[lab-measured] YH2: density = 4.293 g/cm³
[lab-measured] Ir (given as specific gravity): density = 22.6 g/cm³
[lab-measured] Na2Fe5Si8O22(OH)2 (C2/m, riebeckite): density = 3.37 g/cm³
[lab-measured] CaWO4 (tetragonal, 298 K): density = 6.06 g/cm³
[lab-measured] Ca3(AsO4)2 (298 K): density = 3.6 g/cm³
[lab-measured] H2O (ice, 253 K): density = 0.9193 g/cm³
[lab-measured] LiAlSi2O6 (spodumene, specific gravity): density = 3.15 g/cm³
[lab-measured] Se (trigonal, 298 K): density = 4.819 g/cm³
[lab-measured] Mg (polycrystal, 98.5% purity, hot extruded, 0.07% porosity): density = 1.738 g/cm³
[lab-measured] P (orthorhombic black): density = 2.69 g/cm³
[lab-measured] NaHS (rhombohedral): density = 1.79 g/cm³
[lab-measured] S (from specific gravity): density = 2.07 g/cm³
[lab-measured] Pb2(CO3)Cl2 (phosgenite, 298 K): density = 6.133 g/cm³
[lab-measured] Ce3I(SiS4)2 (monoclinic, calculated from X-ray cell): density = 4.201 g/cm³
[lab-measured] Fe3(AsO4)2(OH)3(H2O)5 (pharmacosiderite, 298 K): density = 2.797 g/cm³
[lab-measured] FeSiO3 (orthoferrosilite): density = 3.96 g/cm³